Measured properties

Measurements on InSb (concentration dependence not accounted for, for Cd) yield a diffusion prefactor D0 of 1e-05 cm²/s.
By experiment, one obtains for Si (negative-vacancy component, scales with n/ni, for P) a diffusion prefactor D0 of 4.44 cm²/s.
Measurements on CsCl (polycrystal, α, pressed powder, for Cl, 738 to 893 K) yield a diffusion prefactor D0 of 0.7 cm²/s.
Measurements on KCl (saturation value, fully associated complexes, for Pb, 502 to 747 K) yield a diffusion prefactor D0 of 0.00102 cm²/s.
By experiment, one obtains for K (Im-3m, bcc, for Au, 278.75 to 325.65 K) a diffusion prefactor D0 of 0.00129 cm²/s.
Measurements on Si (substitutional, for Ni, 723 to 1073 K) yield a diffusion prefactor D0 of 0.1 cm²/s.
By experiment, one obtains for GaAs (F-43m, zincblende, for Au) a diffusion prefactor D0 of 29 cm²/s.
Measurements on CdTe (self-diffusion, independent of Cd pressure, for Cd, 973 to 1273 K) yield a diffusion prefactor D0 of 1.26 cm²/s.
Measurements on NaCl (for Cu, 623 to 923 K) yield a diffusion prefactor D0 of 33.8 cm²/s.
By experiment, one obtains for Ni (fcc, for H, 670 to 1270 K) a diffusion prefactor D0 of 0.00704 cm²/s.
By experiment, one obtains for Cu (for Mn, 973 to 1348 K) a diffusion prefactor D0 of 0.74 cm²/s.
Measurements on Mg (for Mg, in the basal plane, 773 to 903 K) yield a diffusion prefactor D0 of 1.75 cm²/s.
Measurements on Mg1.8Fe0.2SiO4 (olivine, along IW oxygen buffer, for Cr, along c) yield a diffusion prefactor D0 of 0.00224 cm²/s.
Measurements on Fe (α, for Ag, 1053 to 1173 K) yield a diffusion prefactor D0 of 38 cm²/s.
Measurements on Fe (Fm-3m, γ (fcc), dilute, for Cr, 1173 to 1673 K) yield a diffusion prefactor D0 of 10.8 cm²/s.
Measurements on Ca3Si2O7 (β, for Ca, 1273 to 1533 K) yield a diffusion prefactor D0 of 0.01 cm²/s.
By experiment, one obtains for Se (P3121, grey, hexagonal, for Se, along c, 425 to 488 K) a diffusion prefactor D0 of 0.22 cm²/s.
By experiment, one obtains for Fe (alpha, low-temperature process, first term of two-exponential fit, for C) a diffusion prefactor D0 of 0.008 cm²/s.
Measurements on Si (for P, 1453 to 1603 K) yield a diffusion prefactor D0 of 0.12 cm²/s.
Measurements on Si (low dopant concentration, for B) yield a diffusion prefactor D0 of 5.1 cm²/s.
By experiment, one obtains for SiO2 (amorphous, 18O tracer, network oxygen, for O, 1423 to 1703 K) a diffusion prefactor D0 of 4.4e-11 cm²/s.
Measurements on Pu (δ, chemical diffusion, 3-7.9 at% Ga, for Ga, 623 to 790 K) yield a diffusion prefactor D0 of 1.3 cm²/s.
By experiment, one obtains for ZnS (below 940 C, for Zn) a diffusion prefactor D0 of 0.0003 cm²/s.
By experiment, one obtains for Ta (Im-3m, bcc, for H) a diffusion prefactor D0 of 0.00055 cm²/s.
Measurements on KBr (vacancy-pair contribution only, for Br) yield a diffusion prefactor D0 of 15000 cm²/s.
Measurements on Si (for In, 1373 to 1623 K) yield a diffusion prefactor D0 of 16.5 cm²/s.
Measurements on Sn (polycrystal, for Tl, 410 to 489 K) yield a diffusion prefactor D0 of 0.0012 cm²/s.
By experiment, one obtains for Ni (Fm-3m, fcc, for H) a diffusion prefactor D0 of 0.0067 cm²/s.
Measurements on Mo (Im-3m, bcc, for Mo) yield a diffusion prefactor D0 of 0.13 cm²/s.
Measurements on W (for W) yield a diffusion prefactor D0 of 43 cm²/s.
By experiment, one obtains for Be0.33Cu0.67 (β, intrinsic diffusion in a concentration gradient, for Cu) a diffusion prefactor D0 of 0.045 cm²/s.
By experiment, one obtains for Ni (vacancy mechanism, for Cu) a diffusion prefactor D0 of 0.65 cm²/s.